{"formula": "K2FeCl5(H2O) (at 589 nm, erythrosiderite)", "source": "measured", "refractive index": 1.75}
{"formula": "CaAl2Si4O12(H2O)4 (at 589 nm, laumontite, mean index)", "source": "measured", "refractive index": 1.52}
{"formula": "CuGaS2 (I-42d, at 2000 nm, in the basal plane)", "source": "measured", "refractive index": 2.5051}
{"formula": "Y3Al5O12 (Ia-3d, at 1064 nm, garnet, Nd-doped, about 1 at.%)", "source": "measured", "refractive index": 1.82}
{"formula": "Al2O3 (at 650 nm, sapphire, in the basal plane, 298 K)", "source": "measured", "refractive index": 1.765}
{"formula": "SiO2 (amorphous, at 10000 nm, vitreous silica)", "source": "measured", "refractive index": 2.56}
{"formula": "CaY2(CO3)4(H2O)4 (at 589 nm, least principal value)", "source": "measured", "refractive index": 1.584}
{"formula": "MgSiO3 (at 589 nm, enstatite (orthorhombic), natural mineral, low-iron end, greatest principal value)", "source": "measured", "refractive index": 1.665}
{"formula": "Mn4Al2(CO3)(OH)12(H2O)3 (P6322, at 589 nm, charmarite-2H, along c)", "source": "measured", "refractive index": 1.547}
{"formula": "Ca8H2(PO4)6(H2O)5 (at 589 nm, octacalcium phosphate, middle principal value)", "source": "measured", "refractive index": 1.583}
{"formula": "FeSO4(H2O)5 (at 589 nm, middle principal value)", "source": "measured", "refractive index": 1.536}
{"formula": "ZnS (mid-range infrared, rounded)", "source": "measured", "refractive index": 2.2}